Experimental results

compound	elastic constant C16 (experimental) [GPa]
PbMoO4	13.6
CaWO4 (scheelite, 298 K)	-17
CaMoO4	13.4
CaWO4 (tetragonal, 293 K)	22.1
KAlSi3O8 (monoclinic, unique axis along z)	-3
SrMoO4	12.09
CaMoO4 (tetragonal 4/m)	13